Laboratory data

Ti (sublimation enthalpy to atomic gas at 298 K, 298 K) by measurement -> cohesive energy 473 kJ/mol
Sm (heat of sublimation at 25 C, 298 K) by measurement -> cohesive energy 206.7 kJ/mol
Yb (heat of sublimation) by measurement -> cohesive energy 144.1 kJ/mol
InP by measurement -> cohesive energy 630 kJ/mol
GaAs by measurement -> cohesive energy 667 kJ/mol
Ag (fcc, atomisation enthalpy at 298 K, 298 K) by measurement -> cohesive energy 286.2 kJ/mol
La (sublimation enthalpy to monatomic gas at 298 K, 298 K) by measurement -> cohesive energy 431 kJ/mol
Cs by measurement -> cohesive energy 76.5 kJ/mol
Rh (Fm-3m, ccp, standard enthalpy of atomisation at 298 K, 298 K) by measurement -> cohesive energy 557.3 kJ/mol
Be (enthalpy of atomization at 298 K, 298 K) by measurement -> cohesive energy 324.3 kJ/mol
Cs (atomisation enthalpy at 298 K, 298 K) by measurement -> cohesive energy 78 kJ/mol
Na (standard enthalpy of atomization, 298 K) by measurement -> cohesive energy 107.8 kJ/mol